Measured properties

| formula | elastic constant C12 [GPa], measured |
|---|---|
| Re (hexagonal, 298 K) | 273 |
| Tb | 25 |
| HgS (cubic) | 62.2 |
| AlN (P63mc, wurtzite, 298 K) | 149 |
| Mo (cubic, adiabatic, 298 K) | 172 |
| NaCl (Fm-3m, halite) | 12.6 |
| LiBr (Fm-3m, NaCl structure, adiabatic, extrapolated to 0 K, 0 K) | 15.9 |
| BaF2 (cubic, adiabatic, 298 K) | 38.5 |
| Th (Fm-3m, α, fcc, 300 K) | 50.88 |
| Fe (Im-3m, bcc, adiabatic, 300 K) | 134.6 |
| BaO | 50 |
| Cu0.83Zn0.17 (α) | 109.7 |
| ZnO (P63mc, wurtzite) | 121 |
| Li (300 K) | 11.4 |
| Au | 170 |
| Fe (Im-3m, bcc, 298 K) | 140 |